Measured properties

When CaSO4(H2O)0.5 (bassanite, 298 K) is measured, the formation enthalpy is -1580 kJ/mol.
Researchers measured As2O3 (claudetite, 298.15 K) and found that its formation enthalpy is -656 kJ/mol.
Researchers measured Al(OH)3 (298 K) and found that its formation enthalpy is -1280 kJ/mol.
When Mg5Al(AlSi3O10)(OH)8 (clinochlore 7-A, 298.15 K) is measured, the formation enthalpy is -8840 kJ/mol.
When K2FeO4 is measured, the formation enthalpy is -1030 kJ/mol.
Researchers measured SrH2 (298 K) and found that its formation enthalpy is -182 kJ/mol.
Researchers measured SrO (298 K) and found that its formation enthalpy is -589 kJ/mol.
When Ta2O5 (298 K) is measured, the formation enthalpy is -2000 kJ/mol.